Experimental results

compound & method & activation energy of diffusion [kJ/mol] \\
\hline
Fe (chemical diffusion, 0-0.2 at% Be, for Be, 1073 to 1373 K) & experiment & 226.3 \\
Co (for H, 278 to 332 K) & experiment & 23.3 \\
Nb0.05Zr0.95 (polycrystal, for Nb, 1473 to 1773 K) & experiment & 209.5 \\
GaAs (for S, 1100 to 1500 K) & experiment & 251 \\
Co (β, for Co, 1465 to 1570 K) & experiment & 260.4 \\
Fe (Im-3m, α, α phase stabilised by 0.5-5% As, for As, 1223 to 1653 K) & experiment & 219.8 \\
Ag (for Ag) & experiment & 185.3 \\
Be (polycrystal, for Ce, 1223 to 1513 K) & experiment & 303.5 \\
Ti (high-energy term of two listed, for Fe, 1173 to 1873 K) & experiment & 230.3 \\
Ag (fcc, divacancy term of two-exponential fit, for Ag) & experiment & 211 \\
ThO2 (for Th, 2119 to 2318 K) & experiment & 625.1 \\
Mo (for Mo) & experiment & 437.2 \\
Sn (β, for Sn, 433 to 499 K) & experiment & 107.2 \\
Mg2SiO4 (olivine, for Ca, along [001]) & experiment & 416 \\
MgO (tracer, doped with 330 ppm Cr, pO2 1 torr, for O, 1107 to 1273 K) & experiment & 228 \\
Au (for Au, 983 to 1273 K) & experiment & 180 \\
Zr (P63/mmc, α, above 923 K, for Co, in the basal plane) & experiment & 145.8 \\
Pu0.4Zr0.6 (intrinsic diffusion in alloy, for Zr) & experiment & 167.6 \\
Al (for Zn, 438 to 918 K) & experiment & 118 \\
Cu (polycrystal, for Cu) & experiment & 201.8 \\
Al (dilute, for Au) & experiment & 116 \\
Y (α, for Fe, 1290 to 1620 K) & experiment & 92.1 \\
Mo (for Mo) & experiment & 460 \\
Nb (Im-3m, bcc, for N) & experiment & 152.3 \\
Cd (for Au, in the basal plane, 448 to 583 K) & experiment & 111 \\
Cu (for Ni, 1016 to 1349 K) & experiment & 237.4 \\
KBr (for Xe, 290 to 570 K) & experiment & 135 \\
Fe (Im-3m, bcc (α), local slope at 850 °C, non-Arrhenius, for C, 1123 K) & experiment & 105 \\
SiO2 (quartz, effective coefficient, water diffusion with deuterium-hydrogen exchange, for H, 748 to 1273 K) & experiment & 123 \\
Ge (for Ge) & experiment & 296.2 \\
Mo (polycrystal, for Ta, 1193 to 1423 K) & experiment & 347.5 \\
In (for Au, 298 to 413 K) & experiment & 28.1 \\